Cu9Fe9S16 (P-42m, at 640 nm, mooihoekite) was studied experimentally, and its reflectance equals 40 %.
Pb2Ag3Sb3S8 (P21/c, at 580 nm, diaphorite, R2, polished section of natural mineral) was studied experimentally, and its reflectance equals 39.8 %.